Going from Mn₄Si₇ to Li₂PbSiS₄, the bandgap rises from 0.6 eV to 2.51 eV.